Reported measurements

## Bi2Te3 (low-temperature limit, calorimetric)
Lab-measured results
Debye temperature: 155 K

## Sn (gray, fitted to heat capacity near half the Dulong-Petit value, calorimetric)
Lab-measured results
Debye temperature: 260 K

## Ni (elastic)
Lab-measured results
Debye temperature: 476 K

## LuNi2B2C (calorimetric, 2 to 400 K)
Lab-measured results
Debye temperature: 345 K